{"formula": "Pt (conductivity, rounded, 298 K)", "source": "lab-measured", "resistivity [μΩ cm]": 10}
{"formula": "NpPt3 (P63/mmc, polycrystal, TiNi3 type, approximate, probably highly textured, 298 K)", "source": "lab-measured", "resistivity [μΩ cm]": 220}